TiMn4 (incongruent) | experimental | melting point 1230 °C
SnBr2 | experimental | melting point 231 °C
FeBr3(H2O)6 | experimental | melting point 27 °C
Mo2BC (orthorhombic, approximate, without decomposition) | experimental | melting point 2800 °C
MgWO4 | experimental | melting point 1360 °C
WO2 (approximate) | experimental | melting point 1500 °C
ZrS2 (approximate) | experimental | melting point 1550 °C
O (solid) | experimental | melting point -218.2 °C
Na3PO4(H2O)12 (incongruent) | experimental | melting point 69 °C
Au0.687Ag0.313 (solidus) | experimental | melting point 1035 °C
AgBr (bromyrite) | experimental | melting point 434 °C
Sr (impure metal, not precisely determined) | experimental | melting point 770 °C